Experimental results

- Al (rolled, 293 K): linear thermal expansion coefficient (measured) 23.2 10⁻⁶/K
- Pu (polycrystal, β, high-purity sample, on heating, 433 to 473 K): linear thermal expansion coefficient (measured) 41 10⁻⁶/K
- Ge (Fd-3m, diamond, 273 K): linear thermal expansion coefficient (measured) 5.2 10⁻⁶/K
- SiO2 (amorphous, IR grade, 273 to 473 K): linear thermal expansion coefficient (measured) 0.52 10⁻⁶/K